NdNi2.8Ga2.2 (HoNi2.6Ga2.4 type) | experimental | unit cell a = 8.83 Å, c = 4.12 Å
Al0.5Dy3(Si0.50Al0.50)S7 (hexagonal) | experimental | unit cell a = 9.64 Å, c = 5.94 Å
(Ba0.7Sr0.3)0.995Nd0.005Ti0.9975Mn0.0025O3 (P4mm, ceramic, tetragonal perovskite) | experimental | unit cell a = 3.97 Å, c = 3.98 Å
Al4Cr (P63/mmc, μ, hexagonal) | experimental | unit cell a = 20 Å
Cu3Ag2Pb3Bi7S16 (berryite) | experimental | unit cell a = 12.7 Å, b = 4.03 Å, c = 28.3 Å
FeTe2 (marcasite) | experimental | unit cell a = 5.27 Å, b = 6.27 Å, c = 3.87 Å
Cu3Si (η'', orthorhombic) | experimental | unit cell a = 76.76 Å, b = 7 Å, c = 21.94 Å
Ni53Mn12.5Fe12.5Ga22 (14M (7R) monoclinic martensite, 300 K) | experimental | unit cell a = 4.25 Å, b = 2.72 Å, c = 29.34 Å
Cu5Cd8 (γ-brass type) | experimental | unit cell a = 9.62 Å
V (cI2) | experimental | unit cell a = 3.03 Å
SrNb2O6 (powder) | experimental | unit cell a = 7.72 Å, b = 5.59 Å, c = 10.99 Å
Ca5(PO4)3OH (hydroxylapatite, apatite type) | experimental | unit cell a = 9.42 Å, c = 6.88 Å